U (Im-3m, polycrystal, γ, for Cu, 1060 to 1312 K) was studied experimentally, and its activation energy of diffusion equals 24.06 kcal/mol. As measured, Ti (polycrystal, β, high-activation-energy term of two-exponential fit, for Nb, 1273 to 1923 K) is found to have an activation energy of diffusion of 69.5 kcal/mol. As measured, Cu0.96Al0.04 (for Al) is found to have an activation energy of diffusion of 39.5 kcal/mol. As measured, Cu (chemical diffusion, dilute solute, for H, 703 to 923 K) is found to have an activation energy of diffusion of 9.2 kcal/mol.